Values from experiment

As measured, Y3Fe4.5Co0.25Ge0.25O12 (film, garnet, approximate, from out-of-plane saturation field, 298 K) is found to have a saturation magnetisation of 0.14 T.